Ag6.504Hg0.912GeSe6 (β, cubic) | lab-measured | density 7.333 g/cm³
TlCaCl3 | lab-measured | density 3.77 g/cm³
Mg3Al2(SiO4)3 (Ia-3d, pyrope) | lab-measured | density 3.535 g/cm³
SiO2 (P3221, quartz, calculated from measured cell, 296 K) | lab-measured | density 2.65 g/cm³
BeAl2O4 (chrysoberyl, natural gem, from specific gravity) | lab-measured | density 3.73 g/cm³
Tl4V2O7 (292 K) | lab-measured | density 8.21 g/cm³
Mg1.84Fe0.16SiO4 (olivine, 298 K) | lab-measured | density 3.324 g/cm³
KCa2AlSi7O17(OH)2(H2O)6 (Pmn21, hydrodelhayelite, calculated from X-ray cell) | lab-measured | density 2.24 g/cm³